Reported measurements

Task: give the experimental result for Zr (β, 0-41 at.% H, independent of concentration, for H, 1033 to 1283 K).
Answer: activation energy of diffusion 34.83 kJ/mol

Task: give the experimental result for Fe0.332Cr0.238Ni0.430 (fcc, for Ni).
Answer: activation energy of diffusion 291 kJ/mol

Task: give the experimental result for Fe0.5463Ni0.4537 (polycrystal, for Cr, 1298 to 1548 K).
Answer: activation energy of diffusion 281.2 kJ/mol

Q: What activation energy of diffusion has been measured for Fe0.8Ni0.2 (γ, for Fe)?
A: 331 kJ/mol.

Q: What activation energy of diffusion has been measured for NaAlSiO4 (nepheline, 4He, natural mineral, grain size in doubt, for He)?
A: 88 kJ/mol.

Task: give the experimental result for U (gamma, for Cu, 1059 to 1312 K).
Answer: activation energy of diffusion 101 kJ/mol

Q: What activation energy of diffusion has been measured for Cu (for Bi, 1074 to 1348 K)?
A: 178.1 kJ/mol.

Task: give the experimental result for V (for V, 997 to 1815 K).
Answer: activation energy of diffusion 334.68 kJ/mol

Q: What activation energy of diffusion has been measured for Fe (Fm-3m, γ, self-diffusion, for Fe)?
A: 288 kJ/mol.

Q: What activation energy of diffusion has been measured for Cu (for Ag, 1043 to 1343 K)?
A: 195.02 kJ/mol.

Task: give the experimental result for Ti (Im-3m, β (bcc), for Ti).
Answer: activation energy of diffusion 259 kJ/mol

Q: What activation energy of diffusion has been measured for Th0.98U0.02O2 (>95% dense, reactor irradiated, for I, 1290 to 1790 K)?
A: 287 kJ/mol.

Task: give the experimental result for Fe (Im-3m, polycrystal, α, paramagnetic, for Au, 1055 to 1174 K).
Answer: activation energy of diffusion 261.2 kJ/mol

Task: give the experimental result for Ni55.3Al44.7 (Pm-3m, B2, for In).
Answer: activation energy of diffusion 311 kJ/mol

Task: give the experimental result for CdS (for Zn, 993 to 1273 K).
Answer: activation energy of diffusion 82.9 kJ/mol

Q: What activation energy of diffusion has been measured for Fe0.9853Mo0.0147 (polycrystal, paramagnetic, for Fe, 953 to 1173 K)?
A: 264.2 kJ/mol.

Task: give the experimental result for Ti (bcc, for Ti).
Answer: activation energy of diffusion 251 kJ/mol

Q: What activation energy of diffusion has been measured for Fe (γ, for Se, 1389 to 1601 K)?
A: 233 kJ/mol.

Q: What activation energy of diffusion has been measured for Nb3Al (interdiffusion, for Al, 1427 to 1773 K)?
A: 366.3 kJ/mol.

Q: What activation energy of diffusion has been measured for Mg (for Mg, along c, 741 to 908 K)?
A: 134.8 kJ/mol.

Q: What activation energy of diffusion has been measured for In (for In)?
A: 78.5 kJ/mol.

Task: give the experimental result for Ta (below 600 K, for D).
Answer: activation energy of diffusion 15.5 kJ/mol

Q: What activation energy of diffusion has been measured for Ca (Im-3m, bcc, for Ni, 773 to 1073 K)?
A: 121 kJ/mol.

Q: What activation energy of diffusion has been measured for Al2O3 (sapphire, for O, 1853 to 2113 K)?
A: 788 kJ/mol.